Laboratory data

| formula | unit cell, measured |
|---|---|
| Ca3N2 (hexagonal) | a = 3.55 Å, c = 4.11 Å |
| ZrO2 (P42/nmc, tetragonal, undoped, primitive cell, 1523 K) | a = 3.64 Å |
| CoGaRhO4 (Fd-3m, spinel, quenched from 1273 K) | a = 8.45 Å |
| CaZrO3 (orthorhombic, Pcmn setting) | a = 5.58 Å, b = 8.01 Å, c = 5.76 Å |
| UO3 (α, orthorhombic) | a = 3.91 Å, b = 6.94 Å, c = 4.17 Å |
| NaZn(OH)MoO4 | a = 7.85 Å, b = 9.29 Å, c = 6.15 Å |
| K0.31WO3 (powder, hexagonal tungsten bronze) | a = 7.37 Å, c = 7.54 Å |
| Zr (α, hexagonal) | a = 3.23 Å, c = 5.14 Å |
| Rh (Fm-3m, fcc) | a = 3.81 Å |
| CdTe (F-43m, zincblende) | a = 6.47 Å |
| Fe5Si3O12 (Ia-3d, skiagite (garnet), 298 K) | a = 11.72 Å |
| Fe0.65Ni0.35 (fcc) | a = 3.59 Å |
| Co2Si (PbCl2-like, Pbnm axis setting) | a = 7.11 Å, b = 4.92 Å, c = 3.74 Å |
| OsTe2 (Pa-3, pyrite) | a = 6.4 Å |
| Hg2Cl2 (calomel, tetragonal) | a = 4.45 Å, c = 10.89 Å |
| (Pb2FeS3)0.58NbS2 (orthorhombic misfit layer, NbS2 sublattice) | a = 3.35 Å |
| CaCO3 (R-3c, powder, calcite, precipitated at 25 C, no additive) | a = 4.99 Å, c = 17.08 Å |
| La2O3 (Ia-3, cubic) | a = 11.33 Å |
| MgO (Fm-3m, NaCl type) | a = 4.19 Å |
| CsRbKTbF7 (cubic, (NH4)3ZrF7 type) | a = 9.4 Å |
| Rh1.6Co0.4MnSn (Fm-3m, L2_1 Heusler) | a = 6.2 Å |
| La0.7Sr0.3MnO3 (R-3c, powder, rhombohedral perovskite) | a = 5.5 Å, c = 13.36 Å |
| Cu2FeSnS4 (I-42m, H2_6) | a = 5.47 Å, c = 10.75 Å |
| La1.875Sr0.125CuO4 (powder) | a = 3.78 Å, c = 13.23 Å |
| Rb6(Sb12O18)(SbSe3)2Sb0.22(OH)0.66(H2O)3.48 (P63/m, cetineite type) | a = 14.71 Å, c = 5.65 Å |
| BaI2 (PbCl2 type (C23)) | a = 8.9 Å, b = 5.3 Å, c = 10.69 Å |
| BiI3 (R-3, BiI3 type) | c = 20.68 Å |
| Li2CoSiO4 (Pmn21 orthorhombic, prepared by hydrothermal reaction) | a = 6.27 Å, b = 5.37 Å, c = 4.94 Å |
| CdLu2Se4 (Fd-3m, spinel) | a = 11.5 Å |
| CeO2 (cubic cell) | a = 5.41 Å |
| Ca9.50(NH4)0.10(PO4)5.05(CO3)0.95(OH)2 (P63/m, apatite) | a = 9.44 Å, c = 6.89 Å |
| PrSi (FeB type) | a = 8.24 Å, b = 3.94 Å, c = 5.92 Å |